Laboratory data

Task: give the experimental result for ZnO (ceramic, sintered, density 5.20 g/cm3, 322.4 K).
Answer: thermal conductivity 0.232 W/(cm K)

Task: give the experimental result for PbSe (Fm-3m, rocksalt, 298 K).
Answer: thermal conductivity 0.02 W/(cm K)

Task: give the experimental result for TaC (293 K).
Answer: thermal conductivity 0.21 W/(cm K)

Q: What thermal conductivity has been measured for Cu (solid at its freezing point, 1358 K)?
A: 3.3 W/(cm K).

Q: What thermal conductivity has been measured for Al2O3 (ceramic, 99.5% pure)?
A: 0.37 W/(cm K).

Q: What thermal conductivity has been measured for GaN (defective HVPE layers)?
A: 1.3 W/(cm K).

Q: What thermal conductivity has been measured for ZnO (ceramic, sintered, density 5.28 g/cm3, 361 K)?
A: 0.252 W/(cm K).

Task: give the experimental result for Pt (technically pure, 298 K).
Answer: thermal conductivity 0.67 W/(cm K)

Q: What thermal conductivity has been measured for AlSb (F-43m, polycrystal, zincblende, large grain, 300 K)?
A: 0.56 W/(cm K).

Q: What thermal conductivity has been measured for Sn (at least 99.9% pure, 6 K)?
A: 76 W/(cm K).

Task: give the experimental result for W (solid near its melting point).
Answer: thermal conductivity 0.895 W/(cm K)

Task: give the experimental result for InSb (lattice part, 298 K).
Answer: thermal conductivity 0.15 W/(cm K)